{"formula": "CaCl2(H2O)6 (melts with decomposition)", "source": "experimental", "melting point [°C]": 29.92}
{"formula": "MgSO4(H2O)7 (incongruent)", "source": "experimental", "melting point [°C]": 48.4}
{"formula": "FeS (P63/mmc, NiAs type)", "source": "experimental", "melting point [°C]": 1193}
{"formula": "HfN (fcc)", "source": "experimental", "melting point [°C]": 3305}
{"formula": "KAlSi3O8 (monoclinic potassium feldspar, incongruent)", "source": "experimental", "melting point [°C]": 1150}
{"formula": "PbFe2Te4 (congruent)", "source": "experimental", "melting point [°C]": 872}
{"formula": "NbN (fcc)", "source": "experimental", "melting point [°C]": 2575}
{"formula": "SbCl5", "source": "experimental", "melting point [°C]": 5}
{"formula": "Cd2SiO4", "source": "experimental", "melting point [°C]": 1246}
{"formula": "ZnS", "source": "experimental", "melting point [°C]": 1645}
{"formula": "KOH", "source": "experimental", "melting point [°C]": 404}
{"formula": "UAl4 (incongruent, peritectic decomposition to UAl3 and Al-rich melt)", "source": "experimental", "melting point [°C]": 730}
{"formula": "Tc2O7", "source": "experimental", "melting point [°C]": 119.6}
{"formula": "SiH2Br2", "source": "experimental", "melting point [°C]": -70.2}
{"formula": "CdPb6TeO10 (incongruent)", "source": "experimental", "melting point [°C]": 845}
{"formula": "SbCl3", "source": "experimental", "melting point [°C]": 72.8}
{"formula": "CsAl2I7", "source": "experimental", "melting point [°C]": 205}
{"formula": "Na2CO3 (decomposes below melting point)", "source": "experimental", "melting point [°C]": 854}
{"formula": "Fe3O4", "source": "experimental", "melting point [°C]": 1594}
{"formula": "CaCl2 (crystallisation temperature on cooling)", "source": "experimental", "melting point [°C]": 772}
{"formula": "WB (congruent)", "source": "experimental", "melting point [°C]": 2800}
{"formula": "SbCl5", "source": "experimental", "melting point [°C]": 3}
{"formula": "NaNO3", "source": "experimental", "melting point [°C]": 306.2}
{"formula": "CaMgSi2O6 (diopside, anhydrous)", "source": "experimental", "melting point [°C]": 1391}